compound, source, Knoop hardness [kgf/mm²]
"Cd (100 g load, mechanically polished)", measured, 23
"ZnS (polycrystal, CVD standard grade, mixed cubic and hexagonal)", measured, 250
"Al2O3 (ruby, ruby, 0.05 wt% Cr, 293 K)", measured, 2000
"WC (P-6m2, (10-10) face, WC-type (Bh), prism plane, maximum over indenter direction, along perpendicular to [0001], 298 K)", measured, 2500
"Be (film, deposited at 350-425 C, 298 K)", measured, 240
As2Se3 (amorphous), measured, 156
"MgAl2O4 (Fd-3m, ceramic, spinel)", measured, 1150
ZnS (multispectral grade), measured, 150
"W (Im-3m, (110) face, bcc, along [1-11])", measured, 343
"SiO2 (amorphous, fused silica, 50 g load)", measured, 644
ZnS (CVD material), measured, 250
SrTiO3 (cubic), measured, 595